Laboratory data

Experiments find that HgO (montroydite, 298 K) has a standard entropy of 70.3 J/(mol K).
Experiments find that Cs has a standard entropy of 85.23 J/(mol K).
Experiments find that NaAlSi3O8 (high albite, 298.15 K) has a standard entropy of 223.4 J/(mol K).
Experiments find that CeO2 has a standard entropy of 62.3 J/(mol K).
Experiment gives MnSiO3 (298 K) a standard entropy of 102.5 J/(mol K).
Experiment gives ZnTe a standard entropy of 79.496 J/(mol K).
Experiment gives Na2Al2Si3O10(H2O)2 (natrolite, 298.15 K) a standard entropy of 359.73 J/(mol K).
Experiments find that BeCl2 (298 K) has a standard entropy of 75.86 J/(mol K).
Experiment gives As2S3 (P21/c, α, orpiment, 298.15 K) a standard entropy of 163.8 J/(mol K).
Experiments find that TeCl4 (monoclinic) has a standard entropy of 209 J/(mol K).
Experiments find that CdCO3 (298 K) has a standard entropy of 105.4 J/(mol K).
Experiments find that BaSO4 (298 K) has a standard entropy of 132.3 J/(mol K).
Experiments find that Cu2Se (298 K) has a standard entropy of 129.7 J/(mol K).
Experiments find that Ca2SiO4 (γ Ca-olivine, 298 K) has a standard entropy of 115.58 J/(mol K).
Experiments find that Ti3O5 (α, 298.15 K) has a standard entropy of 129.37 J/(mol K).
Experiments find that CsCl (CsCl type, 298 K) has a standard entropy of 100 J/(mol K).
Experiments find that K2CrO4 (298 K) has a standard entropy of 200 J/(mol K).
Experiment gives TlCl3 (C2/m, monoclinic, 298 K) a standard entropy of 152.3 J/(mol K).
Experiments find that SrI2 (orthorhombic) has a standard entropy of 159 J/(mol K).
Experiment gives K2PtCl6 (Fm-3m, 298.15 K) a standard entropy of 333.8 J/(mol K).
Experiments find that CaFe2O4 (298 K) has a standard entropy of 145 J/(mol K).
Experiment gives NaNO3 (298 K) a standard entropy of 116 J/(mol K).
Experiment gives PtTe2 (298 K) a standard entropy of 120.9 J/(mol K).
Experiments find that Li (298 K) has a standard entropy of 28.2 J/(mol K).